Laboratory data

Ni (solid-vapor interface, nearly isotropic, 1400 K) | experimental | mean surface energy 2 J/m²
Ti (high temperature, near melting point) | experimental | mean surface energy 1.7 J/m²